Reported measurements

K3W2Cl9 (bridging Cl, for W-Cl) by measurement -> bond length 2.48 Å
MgAl2O4 (Fd-3m, spinel, tetrahedral site, 7% Al on site, for Mg-O) by measurement -> bond length 1.924 Å
HIO3 (α, I-OH bond, for I-O) by measurement -> bond length 1.89 Å
YBa2Cu3O7 (in-plane O(2)-Cu(2) bond, E parallel to a, for Cu-O, 90 K) by measurement -> bond length 1.9 Å
Co2Si2O6 (Pbca, orthopyroxene, mean of 4, SiB site, for Si-O) by measurement -> bond length 1.638 Å
Ba1.14Mo8O16 (triclinic, Mo(2)-O(4), regular clusters, for Mo-O) by measurement -> bond length 2.128 Å
LiFePO4 (Pnma, olivine, to O(3) site, for P-O) by measurement -> bond length 1.556 Å
BaPt(CN)4Br2(H2O)4.5 (P4/mnc, for Pt-Br) by measurement -> bond length 2.482 Å
Ca2VO4Cl (Pbcm, spodiosite, V-O(2), for V-O) by measurement -> bond length 1.703 Å
FeOCl (Fe-O bond trans to O, for Fe-O) by measurement -> bond length 1.96 Å
Sb2S3 (stibnite, for Sb-S) by measurement -> bond length 2.49 Å
PrFeO3 (Pnma, shortest of three Fe-O distances, for Fe-O) by measurement -> bond length 2.001 Å
FeNb3Se10 (P21/m, shortest at Nb I trigonal prismatic site, for Nb-Se) by measurement -> bond length 2.628 Å
LaOCl (P4/nmm, PbFCl type, to four Cl, for La-Cl) by measurement -> bond length 3.18 Å
(NH4)4Mo2(NCS)8(H2O)4 (for Mo-Mo) by measurement -> bond length 2.162 Å
SrPo (Fm-3m, NaCl type (B1), for Sr-Po) by measurement -> bond length 3.398 Å
Cu(NH3)4(CuI2)2 (mean metal-ammonia distance, for Cu-N) by measurement -> bond length 2.14 Å
Ba2YCu3O7 (Pmmm, orthorhombic, Cu(2)-O(2), plane copper site, for Cu-O, 298 K) by measurement -> bond length 1.9299 Å
Cr0.875V0.125N (Pmmn, for Cr-N, 5 K) by measurement -> bond length 2.07 Å
KFe(MoO4)2 (P-3c1, for Mo-O) by measurement -> bond length 1.67 Å
BeO (P63mc, wurtzite, one of two inequivalent bonds, for Be-O) by measurement -> bond length 1.645 Å
Y2SiO5 (C2/c, monoclinic C2/c, mean over 7-coordinate Y(I) site, for Y-O) by measurement -> bond length 2.308 Å
FeSiO3 (ferrosilite, mean of six, M1 site, for Fe-O) by measurement -> bond length 2.135 Å
BaLiF3 (Pm-3m, perovskite, for Li-F) by measurement -> bond length 2 Å
Nb (for Nb-Nb) by measurement -> bond length 2.86 Å
La2SiO5 (X1, monoclinic, shortest, La1 site (nine-coordinated), for La-O) by measurement -> bond length 2.37 Å
NbI4 (α, bridging iodine, longer distance, for Nb-I) by measurement -> bond length 2.9 Å
SiO2 (α, for Si-O) by measurement -> bond length 1.61 Å
KAlSi3O8 (adularia, mean of 9 K-O, for K-O) by measurement -> bond length 2.96 Å
Li2Te (Fm-3m, anti-fluorite, for Li-Te) by measurement -> bond length 2.815 Å
(NH4)2PdCl4 (for Pd-Cl) by measurement -> bond length 2.299 Å
FePSe3 (R-3, for Fe-Se) by measurement -> bond length 2.66 Å